Values from experiment

Mg0.88Fe0.12SiO3 (orthorhombic perovskite, isothermal) | experimental | bulk modulus 266 GPa
MgO (Fm-3m, rock salt, isothermal, from single-crystal constants, 298 K) | experimental | bulk modulus 160.02 GPa
LiI (isothermal) | experimental | bulk modulus 16.8 GPa
Ni (soft temper, typical value, 293 K) | experimental | bulk modulus 177.3 GPa
NbC | experimental | bulk modulus 296 GPa
Fe2SiO4 (Fd-3m, ahrensite, adiabatic) | experimental | bulk modulus 200 GPa
Ni (adiabatic) | experimental | bulk modulus 190 GPa
ZnAl2O4 (Fd-3m, powder, spinel, isothermal, 2nd-order Birch-Murnaghan fit, K'=4 fixed, 1100 K) | experimental | bulk modulus 132 GPa
Er (hexagonal, adiabatic, from single-crystal elastic constants, Voigt average, 123 K) | experimental | bulk modulus 46.7 GPa
SrF2 (Fm-3m, fluorite, adiabatic, 295 K) | experimental | bulk modulus 71.3 GPa
Si3N4 (P63, polycrystal, β) | experimental | bulk modulus 256 GPa
CaMgSi2O6 (diopside) | experimental | bulk modulus 111.2 GPa
Cs2S2O6 (hexagonal, adiabatic, Hill average of single-crystal constants, 293 K) | experimental | bulk modulus 14.97 GPa
Ag0.961Al0.039 (294 K) | experimental | bulk modulus 104.5 GPa
Al2O3 (R-3c, corundum (α), 300 K) | experimental | bulk modulus 239 GPa
Zr (isothermal) | experimental | bulk modulus 102.8 GPa
Al2SiO5 (sillimanite, adiabatic, Voigt-Reuss-Hill average, 298 K) | experimental | bulk modulus 170.8 GPa
Pr (298 K) | experimental | bulk modulus 28.7 GPa
Mn3Al2Si3O12 (Ia-3d, powder, spessartine, Birch fit with B' fixed at 5, 298 K) | experimental | bulk modulus 170 GPa
C6N9H3(HCl) (P63/m, graphitic layered (ILB0), third-order Birch-Murnaghan fit to 21 GPa, no pressure medium, 298 K) | experimental | bulk modulus 32.8 GPa
Mg2SiO4 (Pnma, forsterite, adiabatic, 298 K) | experimental | bulk modulus 128 GPa
NaClO3 (cubic, adiabatic, from single-crystal constants, 298 K) | experimental | bulk modulus 25.89 GPa
CdGeAs2 (chalcopyrite) | experimental | bulk modulus 69.7 GPa
Rb (derived from single-crystal elastic constants, 78 K) | experimental | bulk modulus 2.9 GPa